Laboratory data

FeS2 (cubic, calorimetric) was studied experimentally, and its Debye temperature equals 645 K.

As measured, Y is found to have a Debye temperature of 218 K.

As measured, CdSe is found to have a Debye temperature of 181 K.

Al (polycrystal, from room-temperature elastic constants, elastic, 298 K) was studied experimentally, and its Debye temperature equals 399 K.

As measured, Gd (P63/mmc, hcp, calorimetric) is found to have a Debye temperature of 155 K.

As measured, CuGaS2 is found to have a Debye temperature of 356 K.

Bi (low temperature limit) was studied experimentally, and its Debye temperature equals 119 K.

Mg2Si0.2Sn0.8 (polycrystal, Sb-doped; from T3 term counting one oscillator per formula unit, calorimetric) was studied experimentally, and its Debye temperature equals 226 K.

Pd (Fm-3m, fcc, approximate, calorimetric) was studied experimentally, and its Debye temperature equals 275 K.

As measured, Bi (at T about half the Debye temperature, calorimetric) is found to have a Debye temperature of 120 K.

As measured, Kr (solid, measured at about half the Debye temperature) is found to have a Debye temperature of 60 K.

As measured, Zn (from heat capacity near half the Debye temperature, calorimetric) is found to have a Debye temperature of 250 K.

Mg1.84Fe0.16SiO4 (elastic, 298 K) was studied experimentally, and its Debye temperature equals 739 K.

Ru (295 K) was studied experimentally, and its Debye temperature equals 450 K.

As measured, Mo0.42Re0.58 (σ, calorimetric) is found to have a Debye temperature of 351 K.

AgI (F-43m) was studied experimentally, and its Debye temperature equals 114 K.